Measured properties

Experiments find that BaAl2(PO4)2(OH)2 (at 589 nm, greatest principal value) has a refractive index of 1.71. Experiment gives Al2O3 (ceramic, at 3000 nm, hot-pressed) a refractive index of 1.71.